Experimental results

- Hg(NO3)2(H2O): unit cell (experimental) a = 6.298 Å, b = 18.895 Å, c = 5.138 Å
- CoNdSi2 (powder, CeNiSi2 type, 3.17 K): unit cell (experimental) a = 4.126 Å, b = 16.44 Å, c = 4.036 Å
- Np2O(PO4)2 (orthorhombic): unit cell (experimental) a = 7.033 Å, b = 9.024 Å, c = 12.587 Å
- Pd3.5O4 (Pm-3n, NaxPt3O4 type): unit cell (experimental) a = 5.756 Å
- TbNiB4 (I4/mmm, 298 K): unit cell (experimental) a = 7.549 Å, c = 8.54 Å
- ScH2 (Fm-3m, fluorite): unit cell (experimental) a = 4.78 Å
- Na4AuCoO5 (monoclinic cell setting): unit cell (experimental) a = 5.557 Å, b = 10.42 Å, c = 5.557 Å
- K2MnF4: unit cell (experimental) c = 13.14 Å
- Np2O5 (monoclinic): unit cell (experimental) b = 6.584 Å
- Fe6Ge6Li (P6/mmm, hexagonal): unit cell (experimental) a = 8.744 Å, c = 8.033 Å
- HfN (cubic, 298 K): unit cell (experimental) a = 4.53 Å
- CaCl2 (CaCl2 type (C35)): unit cell (experimental) a = 6.24 Å, b = 6.43 Å, c = 4.2 Å
- BeMo3 (Pm-3n): unit cell (experimental) a = 4.9 Å
- ZnSb (orthorhombic): unit cell (experimental) a = 6.202 Å, b = 7.742 Å, c = 8.1 Å
- Mg1.86Fe0.14SiS4 (olivine): unit cell (experimental) a = 12.677 Å, b = 7.405 Å, c = 5.913 Å
- ThOs4As12 (Im-3, filled skutterudite): unit cell (experimental) a = 8.518 Å
- Mn2SiSe4 (orthorhombic): unit cell (experimental) c = 6.244 Å
- Zn0.97Cr0.01Co0.02O (P63mc, film, wurtzite, nominal dopant content): unit cell (experimental) c = 5.2 Å
- FeHf2H3 (Fd-3m, Ti2Ni type, 298 K): unit cell (experimental) a = 12.87 Å
- Cu6GeWSe8 (polycrystal, cubic): unit cell (experimental) a = 11.137 Å
- Ba2MnF6 (P-3m1, powder, trigonal high-pressure modification, K2GeF6 type, quenched from 40 kbar and 800 C): unit cell (experimental) a = 6.076 Å, c = 4.356 Å
- CsNiCl3 (CsCuCl3 type, larger six-molecule cell): unit cell (experimental) a = 7.18 Å
- (SnSe)1.15(V1.28Se2)6 (film, SnSe sublattice of misfit layer compound): unit cell (experimental) a = 5.941 Å
- H2O (hexagonal ice): unit cell (experimental) a = 4.506 Å, c = 7.346 Å
- BaYb0.5Pa0.5O3 (Fm-3m, (NH4)3FeF6 type): unit cell (experimental) a = 8.678 Å
- SrFe2As2 (orthorhombic): unit cell (experimental) a = 5.569 Å, b = 5.512 Å
- MnGa2S4 (β, quenched from 950-1000 C): unit cell (experimental) a = 12.9 Å, b = 7.66 Å, c = 6.13 Å
- Ta3B2 (tetragonal): unit cell (experimental) a = 6.184 Å
- TiO (Fm-3m, NaCl type, 298 K): unit cell (experimental) a = 4.18 Å
- CaTiO3 (orthorhombic perovskite, setting with c as long axis, 298 K): unit cell (experimental) a = 5.4 Å, b = 5.42 Å, c = 7.65 Å
- Ti1.43S2 (40-layer): unit cell (experimental) a = 3.42 Å, c = 114.6 Å
- ZnGeP2 (I-42d, chalcopyrite): unit cell (experimental) a = 5.46 Å, c = 10.76 Å